LaCrO3 (ceramic, orthorhombic distorted perovskite, sintered sample, La1.00Cr1.02O3, 298 K) was studied experimentally, and its unit cell equals a = 5.485 Å, b = 5.524 Å, c = 7.758 Å. Cu2O (cubic) was studied experimentally, and its unit cell equals a = 4.26 Å. NiCo2O4 (Fd-3m, spinel) was studied experimentally, and its unit cell equals a = 8.121 Å. As measured, Ho6Pb2Se11 (orthorhombic) is found to have a unit cell of a = 4.06 Å. As measured, Ce3.5Co3Pu3.5 (P63mc, Th7Fe3 type, approximate composition, Ce-rich limit) is found to have a unit cell of a = 9.359 Å, c = 5.986 Å. Na4Rb2P6O18(H2O)6 was studied experimentally, and its unit cell equals a = 7.532 Å, b = 9.752 Å, c = 8.73 Å. PbO2 (P42/mnm, plattnerite) was studied experimentally, and its unit cell equals a = 4.941 Å, c = 3.374 Å. As measured, UInPt (P-62m, Fe2P type) is found to have a unit cell of a = 7.413 Å.